Laboratory data

## Al2SiO5 (at 589 nm, sillimanite, least principal value)
Lab-measured results
refractive index: 1.6603

## ZnAl2O4 (at 589 nm, gahnite)
Lab-measured results
refractive index: 1.807

## Na2B4O5(OH)4(H2O)3 (R32, at 589 nm, tincalconite, synthetic, along c)
Lab-measured results
refractive index: 1.477

## CaCO3 (average value, 293 K)
Lab-measured results
refractive index: 1.59